## ZnO (film, doped with 3 at.% Al (nominal), annealed at 400 C, UV absorption spectra)
Experimental results
optical gap: 3.11 eV

## Si0.7Ge0.3 (amorphous, film, hydrogenated (a-SiGe:H), Tauc gap)
Experimental results
optical gap: 1.5 eV

## CdIn2S4 (Fd-3m, powder, spinel, undoped, absorption edge at 600 nm, hydrothermal porous microspheres, UV-Vis diffuse reflectance)
Experimental results
optical gap: 2.08 eV

## B (amorphous, film, indirect, from spectral dependence of imaginary permittivity, optical constants)
Experimental results
optical gap: 0.74 eV

## SiO2
Experimental results
optical gap: 8.4 eV

## Fe2O3 (film)
Experimental results
optical gap: 1.9 eV

## La0.8Ca0.2Cr0.87Co0.1Mn0.03O3 (direct, (αhν)^2 plot, UV-vis absorption)
Experimental results
optical gap: 2.46 eV

## V2O5 (film, sol-gel film, dried at room temperature, not annealed, optical absorption)
Experimental results
optical gap: 2.49 eV

## In2O3 (film, 7.4e+20 carriers per cm³, doped with 2 at.% Sn, degenerate n-type)
Experimental results
optical gap: 3.85 eV

## Cs2AgBiBr6
Experimental results
optical gap: 1.98 eV

## GaAs (absorption threshold)
Experimental results
optical gap: 1.5 eV

## Zn0.96Fe0.04O (direct, UV-vis absorption)
Experimental results
optical gap: 3.43 eV